composition	density (measured) [g/cm³]
CuSiO3(H2O) (dioptase, specific gravity)	3.3
K3Zr2H(Si3O9)2(H2O) (paraumbite)	2.6
CuO (specific gravity)	6.4
MgAl2O4 (ceramic, spinel)	3.6
CaThNb2O8 (C2/c, powder, monoclinic)	6.2
Na2B4O7 (described as glassy solid, 298 K)	2.4
Ti (α (hcp), unalloyed, commercially pure)	4.5
TiB2 (ceramic, commercial pressure-assisted densified)	4.5
MoSi2 (I4/mmm, C11b)	6.2
Ca5(SiO4)2CO3 (spurrite)	3
CsIn(SO4)2(H2O)12 (alum, 298 K)	2.2
Th2CrN3 (Immm, U2CrN3 type)	11